Values from experiment

RbAl(SiO3)2 (at 589 nm) | lab-measured | refractive index 1.526
K3Li2Nb5O15 (film, at 632.8 nm, epitaxial sputtered film) | lab-measured | refractive index 2.277